Laboratory data

CuTb3.33Pb1.5S7 (monoclinic) by measurement -> monoclinic angle β 104.96 °
(NH4)2HPO4 (phosphammite) by measurement -> monoclinic angle β 113.6 °
K3HP2O7(H2O)3 by measurement -> monoclinic angle β 90.1 °
K2Ag2GeS4 (monoclinic) by measurement -> monoclinic angle β 112.12 °
NaMnO2 (α, O'3) by measurement -> monoclinic angle β 112.9 °
K4B10H4O19 (298 K) by measurement -> monoclinic angle β 95.271 °
NaVF4 (monoclinic, 298 K) by measurement -> monoclinic angle β 102 °
NaVOPO4 (α, monoclinic) by measurement -> monoclinic angle β 115.25 °
BiPd (powder, α (monoclinic)) by measurement -> monoclinic angle β 101 °
Al4(PO4)3(OH)3 (trolleite, monoclinic) by measurement -> monoclinic angle β 99.99 °
Ca0.18Mg0.78Fe1.04Si2O6 (high pigeonite, 1233 K) by measurement -> monoclinic angle β 109.42 °
Sr2Ge2Se5 (monoclinic) by measurement -> monoclinic angle β 93.75 °